Laboratory data

Experiment gives Fe2CuO4 (tetragonal) a unit cell of a = 8.297 Å, c = 8.697 Å.
Experiment gives Fe2SnS4 (tetragonal) a unit cell of a = 7.308 Å, c = 10.338 Å.
Experiments find that Dy6FeSb2 (powder, Fe2P type) has a unit cell of a = 8.146 Å, c = 4.165 Å.
Experiment gives FePO4 (P6422, high-quartz, high-temperature form) a unit cell of a = 5.17 Å, c = 11.37 Å.
Experiments find that FeNb2Si2 (P42/mcm, tetragonal) has a unit cell of a = 23.76 Å, c = 4.959 Å.
Experiments find that Ca2Fe(OH)6(CO3)0.5(H2O)3.1 (R-3c, monocarboferrite AFm) has a unit cell of a = 5.92 Å, c = 47.88 Å.
Experiment gives GeBi4Te7 (hexagonal) a unit cell of a = 4.352 Å, c = 23.925 Å.
Experiments find that SiO2 (P63/mmc, high tridymite (hexagonal), high-temperature form, called alpha in source) has a unit cell of a = 5.04 Å, c = 8.25 Å.
Experiment gives Po (α) a unit cell of a = 3.34 Å.
Experiments find that Nd7O6(BO3)(PO4)2 (monoclinic) has a unit cell of c = 12.375 Å.
Experiment gives Lu4Ir7Ge6 (Im-3m, U4Re7Si6 type) a unit cell of a = 8.258 Å.
Experiments find that Co3V2O8 (powder) has a unit cell of a = 8.3 Å, b = 11.5 Å, c = 6.03 Å.